formula	unit cell (experimental)
Cu8S5 (geerite, natural mineral, hexagonal axes)	a = 3.83 Å, c = 46.84 Å